{"formula": "Ni0.8059Fe0.1694Mo0.0247", "source": "lab-measured", "resistivity [μΩ cm]": 58}
{"formula": "Ce", "source": "lab-measured", "resistivity [μΩ cm]": 75}